Experimental results

By experiment, one obtains for Zn (single-crystal modulus for specimen axis along the given direction, along 41.8 deg from c) a shear modulus of 27.26 GPa.
Measurements on Al2SiO4F2 (topaz, T12, axes 1 and 2, along ab) yield a shear modulus of 131 GPa.
By experiment, one obtains for Ag (averaged experimental value referred to 0 K, 0 K) a shear modulus of 31.09 GPa.
Measurements on Cu (fcc, annealed, 293 K) yield a shear modulus of 44 GPa.
By experiment, one obtains for Al (polycrystal) a shear modulus of 26.9 GPa.
By experiment, one obtains for Fe (polycrystal, electrolytic iron, annealed, 298 K) a shear modulus of 80.41 GPa.
By experiment, one obtains for Au (typical value) a shear modulus of 28 GPa.
By experiment, one obtains for Bi12GeO20 (cubic, Hill average of single-crystal constants, adiabatic, 295 K) a shear modulus of 34.95 GPa.